Laboratory data

Sc2Si2O7 (C2/m, at 589 nm, thortveitite, middle principal value) was studied experimentally, and its refractive index equals 1.793.

As measured, MgO (3-5 um infrared band) is found to have a refractive index of 1.67.